C (at 600 nm, graphite, in the basal plane, 298 K) by measurement -> refractive index 2.7894
SiO2 (amorphous, at 610 nm) by measurement -> refractive index 1.456
Al2O3 (at 590 nm) by measurement -> refractive index 1.76
SiO2 (film, at 550 nm) by measurement -> refractive index 1.47